Task: give the experimental result for La(Zn0.5Ti0.5)O3 (P21/c, ceramic, monoclinic perovskite, B-site ordered, microwave frequency).
Answer: static permittivity 34

Task: give the experimental result for (NH4)2SO4 (at 100 kHz, along a, 123 K).
Answer: static permittivity 8

Q: What static permittivity has been measured for PbO2 (P42/mnm, rutile)?
A: 26.

Q: What static permittivity has been measured for Sr(Bi0.9Nd0.1)8Ti7O27 (ceramic, microwave frequency)?
A: 97.

Q: What static permittivity has been measured for Pb(Zn0.3333Nb0.6667)O3 (rhombohedral perovskite, constant stress, poled along measurement direction, along [001])?
A: 3600.

Task: give the experimental result for SrTiO3 (ceramic, 298 K).
Answer: static permittivity 320

Task: give the experimental result for Bi0.5Pb0.5Dy0.075Fe0.425Ti0.5O3 (ceramic, tetragonal perovskite, at 10 kHz, 298 K).
Answer: static permittivity 195.7

Task: give the experimental result for ZnS (hexagonal, constant stress, in the basal plane).
Answer: static permittivity 8.58